Measured properties

As measured, Ni2P2O7 (α, 803 K) is found to have a monoclinic angle β of 105 °. K2WO4 (monoclinic) was studied experimentally, and its monoclinic angle β equals 116 °. As measured, In14Sn5S26 (monoclinic, high-temperature form) is found to have a monoclinic angle β of 91 °. HCl(H2O)2 (monoclinic) was studied experimentally, and its monoclinic angle β equals 100 °. EuPO4 (monazite) was studied experimentally, and its monoclinic angle β equals 104 °. NdBr3(H2O)6 (monoclinic) was studied experimentally, and its monoclinic angle β equals 94 °. As measured, NH4FeBP2O8(OH) (monoclinic) is found to have a monoclinic angle β of 102 °. Na2Th2(SO4)5(H2O)4 was studied experimentally, and its monoclinic angle β equals 95 °. PrPO4 (monoclinic) was studied experimentally, and its monoclinic angle β equals 104 °. K6Mo7O24(H2O)4 (monoclinic) was studied experimentally, and its monoclinic angle β equals 115 °. As measured, Na0.58Mn2O4(H2O)1.5 (birnessite) is found to have a monoclinic angle β of 103 °. Ba2CuO2I was studied experimentally, and its monoclinic angle β equals 91 °. KAuCl4 was studied experimentally, and its monoclinic angle β equals 95 °. As measured, Ca2FeReO6 (rock-salt-ordered double perovskite) is found to have a monoclinic angle β of 90 °. NaCuO2 was studied experimentally, and its monoclinic angle β equals 121 °. Dy2NiMoO6 (rock-salt-ordered double perovskite) was studied experimentally, and its monoclinic angle β equals 90 °. As measured, Na3TaF8 (monoclinic) is found to have a monoclinic angle β of 121 °. As measured, Al0.6V8O20(H2O)9 (bariandite) is found to have a monoclinic angle β of 102 °. GeP (GaTe type, monoclinic) was studied experimentally, and its monoclinic angle β equals 101 °. As measured, Cu10.4Bi12.6S24 (cuprobismutite, synthetic) is found to have a monoclinic angle β of 100 °. As measured, CdHfO3 (pseudo-monoclinic perovskite, pseudo-monoclinic perovskite subcell) is found to have a monoclinic angle β of 92 °. Sm2(SO4)3(H2O)8 was studied experimentally, and its monoclinic angle β equals 103 °. As measured, ZrSe3 is found to have a monoclinic angle β of 97 °. As measured, BaNaP3O9(H2O)4 is found to have a monoclinic angle β of 122 °. As measured, KFe(SO4)2 (yavapaiite) is found to have a monoclinic angle β of 94 °. As measured, (UO2)(MoO4) is found to have a monoclinic angle β of 105 °. As measured, KLaSiS4 (monoclinic) is found to have a monoclinic angle β of 107 °. KAuCl4 was studied experimentally, and its monoclinic angle β equals 96 °. As measured, ErK(PO3)4 (type III) is found to have a monoclinic angle β of 92 °. As measured, CoGe (mC16) is found to have a monoclinic angle β of 101 °. KGd(WO4)2 (monoclinic, I2/a setting) was studied experimentally, and its monoclinic angle β equals 94 °. As measured, SnHPO4 is found to have a monoclinic angle β of 99 °.